composition	unit cell (measured)
CeIrGe3 (I4mm, BaNiSn3 type)	a = 4.401 Å
Cu0.545Pd0.455 (fcc, disordered)	a = 3.752 Å
GdSrCrO4 (I4/mmm, K2NiF4 type)	a = 3.823 Å, c = 12.263 Å
La1.84Sm0.16Zr2O7 (Fd-3m, powder, pyrochlore)	a = 10.845 Å
TlSr2Y0.5Ca0.5Cu2O7 (P4/mmm)	a = 3.8 Å, c = 12.1 Å
CdTe (P63mc, film, wurtzite)	a = 4.56 Å, c = 7.46 Å
NH4HCO3 (teschemacherite)	a = 7.29 Å, b = 10.79 Å, c = 8.76 Å
Ho3Co2Ge4 (Tb3Co2Ge4 type, monoclinic, gamma = 107.36 deg)	a = 10.528 Å, b = 7.958 Å, c = 4.152 Å
Np(BH4)4 (P42/nmc)	a = 8.559 Å, c = 6.017 Å
Al2Si2O5(OH)4 (kaolinite, triclinic, P1 cell)	a = 5.158 Å, b = 8.942 Å, c = 7.397 Å
Sr3Se(GeOSe3) (orthorhombic)	a = 12.237 Å, b = 6.215 Å, c = 12.026 Å
BC2N (cubic)	a = 3.642 Å
BaBr2 (C23)	a = 8.276 Å, b = 9.919 Å, c = 4.956 Å
HoIn3S6 (orthorhombic)	a = 3.92 Å, b = 11.68 Å, c = 21.11 Å
Ca2MnO3.7F0.3 (I4/mmm, powder, K2NiF4 type, along c, 298 K)	c = 12 Å
PbAlF5 (P4, BaFeF5 type)	a = 14.25 Å, c = 14.46 Å
Rh50Al43Cu7 (Pm-3m, CsCl-type B2)	a = 2.97 Å
Na2HP3O9 (triclinic)	a = 7.788 Å, b = 7.809 Å, c = 7.129 Å
FeZr2 (I4/mcm, Al2Cu type)	a = 6.385 Å, c = 5.596 Å
Ba8Pt4Er3O17.5 (Pm-3m)	a = 8.344 Å
CdGa2O4 (Fd-3m, spinel)	a = 8.59 Å
Ba3Yb(PO4)3 (I-43d, powder, eulytite)	a = 10.461 Å
CuInSe2 (chalcopyrite)	a = 5.78 Å, c = 11.6 Å
Cu2Se (Fm-3m, α, antifluorite)	a = 5.84 Å
GdFe2 (Fd-3m, powder, MgCu2 type)	a = 7.43 Å
Tl2Ba2CaCu2O8 (I4/mmm, Tl-2212, oxygen content 8+delta)	a = 3.856 Å
Co2VGa (Fm-3m, L2_1)	a = 5.779 Å
BaTiO3 (Pm-3m, cubic perovskite, 473 K)	a = 4.01 Å
Ni50Mn25Ga22Fe3 (Fm-3m, L21 austenite, as-prepared microwire, 298 K)	a = 5.826 Å
Er2Si2O7 (D-type)	a = 5.588 Å, b = 10.794 Å, c = 4.688 Å
Pb7Cu2(OH)2(SO4)4(SiO4)2 (wherryite)	a = 20.789 Å, b = 5.787 Å, c = 9.142 Å
EuMnO3 (orthorhombic)	c = 7.453 Å